Laboratory data

As measured, Ga0.1Al0.9PO4 is found to have a density of 2760 kg/m³.
As measured, SiC (α, wurtzite) is found to have a density of 3160 kg/m³.
BaCl2(H2O)2 (293 K) was studied experimentally, and its density equals 3090 kg/m³.
CaSO4(H2O)2 (gypsum, approximate, 293 K) was studied experimentally, and its density equals 2310 kg/m³.
Zr (200 K) was studied experimentally, and its density equals 6500 kg/m³.
C (amorphous, film, a-C, dc magnetron sputtered at 10 W) was studied experimentally, and its density equals 2110 kg/m³.
SiC (whisker) was studied experimentally, and its density equals 3210 kg/m³.
Cu (oxygen-free copper) was studied experimentally, and its density equals 8890 kg/m³.